## Ba2Ce3F(SiO4)3 (P63/m, apatite)
Measured results
unit cell: a = 9.852 Å, c = 7.29 Å

## K2WO4 (monoclinic)
Measured results
unit cell: a = 12.383 Å, b = 6.119 Å, c = 7.553 Å